## Si (amorphous, film, hydrogenated (a-Si1-xGex:H), glow discharge)
Measured results
optical gap: 1.75 eV

## CdTe
Measured results
optical gap: 1.61 eV

## SnSe (film, direct, thermally evaporated, substrate at 550 K, optical absorption)
Measured results
optical gap: 1.18 eV

## Sb2Se1.5Te1.5 (optical properties)
Measured results
optical gap: 0.09 eV